Hg0.8Tl0.2Ba2Ca2Cu3O8.42 (ceramic, Hg-1223, tetragonal, sintered in air, Hg-1223 dominant phase) by measurement -> superconducting temperature 121 K